As measured, Au (fcc) is found to have a work function of 5.22 eV.